{"formula": "Cu0.905Pd0.095 (polycrystal, 293 K)", "source": "lab-measured", "resistivity [μΩ cm]": 9.61}
{"formula": "Tb", "source": "lab-measured", "resistivity [μΩ cm]": 119}
{"formula": "Pb (electrical conductivity, 293 K)", "source": "lab-measured", "resistivity [μΩ cm]": 21}
{"formula": "NbB (Cmcm, ceramic, CrB type, hot-pressed)", "source": "lab-measured", "resistivity [μΩ cm]": 64.5}